Measurements on Si (doping 1e16 cm-3, 300 K) yield a hole mobility of 400 cm²/(V s).
Measurements on Hg0.75Cd0.25Te (film, p-type epitaxial layer, Hall, 30 K) yield a hole mobility of 400 cm²/(V s).
By experiment, one obtains for InP (typical bulk value, 298 K) a hole mobility of 150 cm²/(V s).
By experiment, one obtains for Cu2FeSnS4 (film, p-type, sulfurized, Hall) a hole mobility of 4.5 cm²/(V s).
Measurements on Si (film, 1e+15 carriers per cm³, MBE epitaxial layer doped with about 1e18 cm-3 Er, compensated, trap-dominated conduction, approximate typical value, Hall, 298 K) yield a hole mobility of 25 cm²/(V s).
By experiment, one obtains for GaSb (undoped p-type, residual native acceptors, 298 K) a hole mobility of 900 cm²/(V s).
By experiment, one obtains for Si (1.1e+18 carriers per cm³, p-type, B-doped, Hall, 298 K) a hole mobility of 132 cm²/(V s).
By experiment, one obtains for GaN (film, 1.4e+20 carriers per cm³, p-type, Mg-doped, plasma-assisted MBE, impurity subband conduction, 298 K) a hole mobility of 2.5 cm²/(V s).
Measurements on InP (largest measured, nearly pure, 300 K) yield a hole mobility of 150 cm²/(V s).
Measurements on LaCrO3 (polycrystal, 5e+19 carriers per cm³, p-type) yield a hole mobility of 0.00052 cm²/(V s).
Measurements on PbS (Fm-3m, rock-salt, 300 K) yield a hole mobility of 620 cm²/(V s).
Measurements on InAs (purest material available, drift, 300 K) yield a hole mobility of 460 cm²/(V s).
Measurements on Si (diamond structure, 298 K) yield a hole mobility of 400 cm²/(V s).
By experiment, one obtains for AlN (P63mc, wurtzite, doped, substantial uncertainty, 290 K) a hole mobility of 14 cm²/(V s).
By experiment, one obtains for Ga0.47In0.53As (F-43m, zincblende, 300 K) a hole mobility of 350 cm²/(V s).
Measurements on Mg2Sn (298 K) yield a hole mobility of 260 cm²/(V s).
Measurements on SnO2 (film, 3.4e+16 carriers per cm³, p-type, undoped, oxygen-rich polycrystalline film on quartz glass, 11 days after growth, Hall, 298 K) yield a hole mobility of 6.798 cm²/(V s).
Measurements on Si0.38Ge0.62 (film, 1.4e+19 carriers per cm³, polycrystalline CVD film, boron-doped p-type, annealed at 450 C, Hall, 298 K) yield a hole mobility of 8.23 cm²/(V s).
Measurements on CuGaO2 (film, delafossite, p-type) yield a hole mobility of 0.2 cm²/(V s).
Measurements on InN (P63mc, wurtzite, 300 K) yield a hole mobility of 30 cm²/(V s).
Measurements on InSb (3e+16 carriers per cm³, p-type, zone-refined ingot, 90 K) yield a hole mobility of 3000 cm²/(V s).
By experiment, one obtains for CdS (300 K) a hole mobility of 10 cm²/(V s).
Measurements on Te (trigonal, approximate) yield a hole mobility of 560 cm²/(V s).
Measurements on ZnSiAs2 (I-42d, 1e+16 carriers per cm³, p-type, from stoichiometric melt, Hall, 298 K) yield a hole mobility of 22 cm²/(V s).
By experiment, one obtains for AlAs (F-43m, zincblende, low doping, about 1e15 cm-3, 298 K) a hole mobility of 100 cm²/(V s).
By experiment, one obtains for Sb2Te3 (film, 2.4e+19 carriers per cm³, 61.4% Te, deposited at 150 C, Hall) a hole mobility of 185.8 cm²/(V s).
Measurements on CuInSe2 (9.3e+16 carriers per cm³, p-type, ionized impurities 8.4e18 cm-3) yield a hole mobility of 18 cm²/(V s).
Measurements on Al0.08Ga0.92N (1.5e+19 carriers per cm³, Mg-doped p-type, OMVPE-grown, approximate, lowest value on heating, intergrain scattering, Hall) yield a hole mobility of 9 cm²/(V s).
Measurements on Si (film, 5.5e+19 carriers per cm³, p-type, B-doped, MBE epilayer, Hall) yield a hole mobility of 29 cm²/(V s).
Measurements on GaSb (F-43m, zincblende, typical moderately doped material, 300 K) yield a hole mobility of 850 cm²/(V s).
By experiment, one obtains for GaN (film, 3e+18 carriers per cm³, Mg-doped p-type, electron-beam irradiated) a hole mobility of 9 cm²/(V s).
By experiment, one obtains for GaAs (high-purity, undoped) a hole mobility of 400 cm²/(V s).